As measured, NdMn2Si2 (approximate, common to the compound series, for Mn, 80 K) is found to have an ordered moment of 1.8 μB.

UPb3 (Pm-3m, AuCu3 type, for U) was studied experimentally, and its ordered moment equals 1.7 μB.

Fe0.257Ni0.743 (for Ni) was studied experimentally, and its ordered moment equals 0.62 μB.

PrMn2Si2 (for Mn) was studied experimentally, and its ordered moment equals 2.48 μB.

La2CuO4 (low temperature, sample with Neel temperature about 300 K, for Cu) was studied experimentally, and its ordered moment equals 0.4 μB.

As measured, PbCuSO4(OH)2 (approximate; incommensurate helical structure, for Cu, 1.7 K) is found to have an ordered moment of 0.5 μB.

As measured, PrBa2Cu3O7 (antiferromagnetically ordered Pr moment, approximate, for Pr) is found to have an ordered moment of 0.74 μB.

IrMnSi (Pnma, non-collinear cycloidal magnetic structure, for Mn) was studied experimentally, and its ordered moment equals 3.8 μB.

As measured, HoCo2B2C (for Ho, along [110]) is found to have an ordered moment of 7.2 μB.

As measured, Dy (same in ferromagnetic and helical states, for Dy) is found to have an ordered moment of 9.5 μB.

Fe0.5Co0.5 (Pm-3m, B2, ordered alloy, approximate value, for Fe) was studied experimentally, and its ordered moment equals 3 μB.

As measured, TbAg2In (Fm-3m, L2_1 (Heusler), for Tb, 1.6 K) is found to have an ordered moment of 5.6 μB.

As measured, Li2CuO2 (very low temperature, for Cu) is found to have an ordered moment of 0.92 μB.

GaCMn3 (low-temperature collinear antiferromagnetic phase, for Mn, along [111]) was studied experimentally, and its ordered moment equals 1.8 μB.

LaTiO3 (Pnma, orthorhombic, for Ti) was studied experimentally, and its ordered moment equals 0.46 μB.

As measured, Ho (c-axis component (net moment) of low-temperature conical structure, for Ho, along c) is found to have an ordered moment of 1.7 μB.